{"formula": "SiO2 (at 589 nm, low tridymite, least principal value)", "source": "lab-measured", "refractive index": 1.5}
{"formula": "Na3AlF6 (film, cryolite, visible region)", "source": "lab-measured", "refractive index": 1.4}
{"formula": "KH2PO4 (at 400 nm, absolute, relative to vacuum, in the basal plane, 297.95 K)", "source": "lab-measured", "refractive index": 1.5}
{"formula": "TiO2 (P42/mnm, rutile, visible)", "source": "lab-measured", "refractive index": 2.7}
{"formula": "SrAlF4(OH)(H2O) (C2/c, at 589 nm, acuminite, middle principal value)", "source": "lab-measured", "refractive index": 1.5}
{"formula": "CdTe (film, at 700 nm)", "source": "lab-measured", "refractive index": 3.2}
{"formula": "Cs2PuCl6 (at 589 nm, least principal value)", "source": "lab-measured", "refractive index": 1.7}
{"formula": "PbFe6(SO4)4(OH)12 (at 589 nm, middle principal value)", "source": "lab-measured", "refractive index": 1.9}
{"formula": "NaCl (Fm-3m, at 589 nm, rock salt)", "source": "lab-measured", "refractive index": 1.5}
{"formula": "CoF2(HF)5(H2O)6 (at 589 nm, in the basal plane)", "source": "lab-measured", "refractive index": 1.4}
{"formula": "CsH2AsO4 (at 633 nm, tetragonal, along c)", "source": "lab-measured", "refractive index": 1.6}
{"formula": "H2O (at 1e+06 nm, ice, 213 K)", "source": "lab-measured", "refractive index": 1.8}
{"formula": "Pb(UO2)2(PO4)2(H2O)2 (at 589 nm, przhevalskite, middle principal value)", "source": "lab-measured", "refractive index": 1.7}
{"formula": "CaAl2Si4O12(H2O)4 (at 589 nm, laumontite, fully hydrated natural mineral, greatest principal value)", "source": "lab-measured", "refractive index": 1.5}
{"formula": "CePO4 (P21/c, at 589 nm, monazite, middle principal value)", "source": "lab-measured", "refractive index": 1.8}
{"formula": "Cu2Cl(OH)3 (at 589 nm, atacamite, single listed index)", "source": "lab-measured", "refractive index": 1.9}